Experiments find that SiC (4H, before anneal, with Ti) has a Schottky barrier for holes of 2.07 eV.
Experiment gives Ge (Fermi level above valence maximum at interface, from Schottky barrier data, with Al) a Schottky barrier for holes of 0.18 eV.
Experiment gives GaN (p-type, ion sputtered and annealed, with Au) a Schottky barrier for holes of 1.21 eV.
Experiment gives InP ((100) face, p-type, chemically etched surface, with Pd, 300 K) a Schottky barrier for holes of 0.82 eV.
Experiment gives SiC (4H, Al-implanted p-type, 1e20 cm-3, annealed ohmic contact, thermionic field emission analysis, with Ti3SiC2) a Schottky barrier for holes of 0.46 eV.
Experiments find that In0.53Ga0.47As (5e+18 carriers per cm³, as-deposited Pt/Ti contact, heavily Zn-doped p-type, effective barrier from thermionic-emission fit, with Ti) has a Schottky barrier for holes of 0.13 eV.
Experiment gives Si ((111) face, p-type, substrate heated during metal deposition, with Ag) a Schottky barrier for holes of 0.54 eV.
Experiment gives GaAs (p-type, with Ag, 300 K) a Schottky barrier for holes of 0.44 eV.
Experiment gives SiC (P63mc, 6H, p-type, linear fit in T, with Ni, 300 K) a Schottky barrier for holes of 2.18 eV.
Experiments find that Si ((100) face, p-type, epitaxial, 7-fold {111}A interface, with NiSi2) has a Schottky barrier for holes of 0.45 eV.
Experiment gives C (Fd-3m, (001) face, diamond, hydrogen-terminated surface, with Ni) a Schottky barrier for holes of 0.58 eV.
Experiments find that Si (p-type Si, with Mo) has a Schottky barrier for holes of 0.42 eV.
Experiments find that CdTe (with V) has a Schottky barrier for holes of 1.07 eV.
Experiments find that InP (excess group-V element expected at interface, with Au) has a Schottky barrier for holes of 0.85 eV.
Experiments find that Si ((111) face, p-type, cleaved surface, with Au) has a Schottky barrier for holes of 0.34 eV.
Experiments find that SiC (P63mc, (0001) face, 4H, p-type, contact annealed at 300 C, with Ti) has a Schottky barrier for holes of 1.94 eV.